According to lab measurements, ZnO (film, 2.1e+20 carriers per cm³, Al-doped, co-sputtered, before annealing) has an electron mobility of 6.09 cm²/(V s).